Values from experiment

## C (graphite, hexane, from gas phase, for C6H14)
Lab-measured results
heat of adsorption: 47 kJ/mol